Laboratory data

[measured] Fe3Al2H(PO4)4F(H2O)18 (mcauslanite): unit cell = a = 10.05 Å, b = 11.57 Å, c = 6.89 Å
[measured] CeBa2ZrO5.5 (Fm-3m): unit cell = a = 8.55 Å